Values from experiment

composition, source, activation energy of diffusion [eV]
"Si (1H isotope, intrinsic silicon, for H, 1373 to 1473 K)", lab-measured, 0.48
"CeIn3 (Pm-3m, Cu3Au type, jump-frequency activation enthalpy, Cd tracer on In sublattice, In-rich phase boundary, for Cd)", lab-measured, 0.91
"Si (substitutional, for Sn)", lab-measured, 4.25
"Si (intrinsic, for Si, 1128 to 1448 K)", lab-measured, 4.65
"TiAl (γ, Ti self-diffusion, for Ti)", lab-measured, 2.59
W (for Ce), lab-measured, 3.5
"Fe (polycrystal, within the grain (volume diffusion), for Fe)", lab-measured, 2.7753
"Zn (for Zn, along c)", lab-measured, 0.94968